[experimental] Sb2S3 (powder, stibnite, relative to SnO2 source, for Sb, 78 K): isomer shift = -14.32 mm/s
[experimental] EuBa2Fe0.03Cu2.97O7 (powder, against natural iron; doublet B, gamma ray parallel to c, for Fe, 77 K): isomer shift = 0.41 mm/s
[experimental] CsCl (relative to BaAl4, converted from 133Ba/CaF2 reference via CsCl, for Cs, 4.2 K): isomer shift = -0.269 mm/s
[experimental] K2SnCl4(H2O) (against alpha-Sn, for Sn, 80 K): isomer shift = 1.64 mm/s
[experimental] Zn2SnO4 (Fd-3m, spinel, against SnO2; octahedral Sn4+, for Sn, 298 K): isomer shift = 0.24 mm/s
[experimental] Cs2(AuBr2)(AuCl4) (powder, Au(III) site; reference stated as -1.276 mm/s shift relative to alpha-Fe, for Au, 16 K): isomer shift = 1.54 mm/s
[experimental] Co3O4 (A site, vs alpha-Fe, 57Co-doped source, emission sign convention (opposite to absorber), for Fe, 298 K): isomer shift = -0.53 mm/s
[experimental] NiTiO3 (relative to Fe metal; dilute Fe probe, for Fe, 4.2 K): isomer shift = 1.2 mm/s
[experimental] Cu5FeS4 (bornite, relative to metallic iron at 300 K, for Fe, 300 K): isomer shift = 0.385 mm/s
[experimental] Nd1.1Fe4B4 (relative to alpha-Fe, minority phase in multiphase sample, for Fe, 298 K): isomer shift = 0.02 mm/s
[experimental] AuAl2 (against 197Au in Pt source, for Au): isomer shift = 5.97 mm/s